In the laboratory, NiOOH (β) shows a unit cell of a = 2.82 Å, c = 4.85 Å.

According to lab measurements, AmTe3 (NdTe3 type) has a unit cell of a = 4.34 Å, b = 25.57 Å, c = 4.34 Å.

According to lab measurements, Sn (gray, 298 K) has a unit cell of a = 6.49 Å.

In the laboratory, Cu1.12Ag0.81Pb0.27Bi5.35S9 (makovickyite) shows a unit cell of a = 13.24 Å, b = 4.05 Å, c = 14.67 Å.

According to lab measurements, SrTiO3 (film substrate) has a unit cell of a = 3.91 Å.

In the laboratory, PdAl3 (orthorhombic) shows a unit cell of a = 7.08 Å, b = 7.53 Å, c = 5.09 Å.

According to lab measurements, EuSe (Fm-3m, B1) has a unit cell of a = 6.19 Å.

According to lab measurements, MgAl6O10 (cubic) has a unit cell of a = 7.98 Å.

In the laboratory, Mo0.5Nb0.5Si2 (powder, hexagonal) shows a unit cell of a = 4.71 Å, c = 6.54 Å.

In the laboratory, Nb4Ni2C (Fd-3m, eta (filled Ti2Ni type)) shows a unit cell of a = 11.62 Å.

In the laboratory, Ni3Se2 (R32, α, heazlewoodite type) shows a unit cell of a = 6.03 Å.

In the laboratory, Th3Al2 (P4/mbm, tetragonal) shows a unit cell of a = 8.13 Å, c = 4.22 Å.

According to lab measurements, ReO3 (Pm-3m, ReO3 type) has a unit cell of a = 3.75 Å.

According to lab measurements, ZrO2 (P42/nmc, tetragonal, fluorite-type cell) has a unit cell of a = 5.09 Å, c = 5.18 Å.

According to lab measurements, Pr0.97Co4Sb9.52Ge2.61 (powder, filled skutterudite) has a unit cell of a = 8.95 Å.

In the laboratory, Be2FeY2Si2O10 (gadolinite) shows a unit cell of a = 9.89 Å, b = 7.55 Å.